Experimental results

Researchers measured Y3Al5O12 (garnet) and found that its linear thermal expansion coefficient is 6.9 10⁻⁶/K.